Reported measurements

## Pb (mean over 20 to 100 C, 293 to 373 K)
Measured results
heat capacity: 25.9 J/(mol K)

## Dy (hexagonal)
Measured results
heat capacity: 28 J/(mol K)

## CrCl3 (298 K)
Measured results
heat capacity: 91.8 J/(mol K)

## U4O9 (298 K)
Measured results
heat capacity: 293.54 J/(mol K)

## Sn (gray, 283 K)
Measured results
heat capacity: 24.3 J/(mol K)

## ZnS (298 K)
Measured results
heat capacity: 45.2 J/(mol K)

## Ba(OH)2(H2O)8 (solid)
Measured results
heat capacity: 368 J/(mol K)

## CaC2
Measured results
heat capacity: 64.2 J/(mol K)